Measurements on CsPrSiS4 (orthorhombic) yield a unit cell of a = 6.44 Å, b = 6.73 Å, c = 17.79 Å.
Measurements on AgInTe2 (I-42d, chalcopyrite) yield a unit cell of a = 6.41 Å, c = 12.56 Å.
By experiment, one obtains for AlSbO4 (P42/mnm, rutile) a unit cell of a = 4.51 Å, c = 2.96 Å.
Measurements on (NH4)1.25Al11O17.125 (P63/mmc, β-alumina, ion-exchanged) yield a unit cell of c = 22.89 Å.
By experiment, one obtains for Ni50.7Mn27.7Ga21.6 (10M martensite, monoclinic cell, unique axis c, gamma 90.29 deg) a unit cell of a = 5.96 Å, b = 5.94 Å, c = 5.61 Å.
By experiment, one obtains for LaP2 (high-temperature LaAs2 type) a unit cell of a = 8.88 Å, b = 13.94 Å, c = 8.82 Å.
By experiment, one obtains for W6Cl18 (R-3, hexagonal axes) a unit cell of a = 14.94 Å, c = 8.46 Å.
By experiment, one obtains for Na8Al6Si6O24(SO4)(H2O)3 (vishnevite) a unit cell of a = 12.7 Å, c = 5.1 Å.
By experiment, one obtains for Ag3AuS2 (r, tetragonal) a unit cell of a = 9.75 Å, c = 9.85 Å.
By experiment, one obtains for YbMo6S8 (R-3, rhombohedral, hexagonal axes) a unit cell of a = 9.14 Å.
By experiment, one obtains for Cu2HgI4 (β) a unit cell of a = 6.08 Å, c = 12.22 Å.
Measurements on MnNb3Se6 (P63/mmc, powder, Co1/4NbSe2 type) yield a unit cell of c = 13.03 Å.
Measurements on RhB (hexagonal) yield a unit cell of a = 3.31 Å, c = 4.22 Å.
By experiment, one obtains for Cs3Re3Br12 (orthorhombic) a unit cell of a = 11.1 Å, b = 14.6 Å, c = 14.6 Å.
By experiment, one obtains for CrN a unit cell of a = 4.14 Å.
Measurements on CaNi5 (P6/mmm, CaCu5 type) yield a unit cell of a = 4.96 Å, c = 3.95 Å.
By experiment, one obtains for BaSiF6 (BaSiF6 type) a unit cell of a = 7.18 Å, c = 7.01 Å.
Measurements on Fe7S8 (4C pyrrhotite, monoclinic, pseudo-hexagonal superstructure axes) yield a unit cell of a = 6.87 Å, c = 22.72 Å.
Measurements on SiO2 (β-quartz (high temperature), high-temperature phase) yield a unit cell of a = 5 Å, c = 5.46 Å.
Measurements on NaSmF4 (P-6, hexagonal, low-temperature) yield a unit cell of a = 6.05 Å, c = 3.64 Å.
By experiment, one obtains for BiSe (P-3m1, BiSe type) a unit cell of a = 4.18 Å, c = 22.84 Å.
By experiment, one obtains for CeNi2 (cF24) a unit cell of a = 7.2 Å.
By experiment, one obtains for Y2FeBe2(SiO4)2O2 (gadolinite, natural mineral) a unit cell of a = 9.89 Å, b = 7.55 Å.
By experiment, one obtains for BiLiMg (F-43m, MgAgAs type) a unit cell of a = 6.76 Å.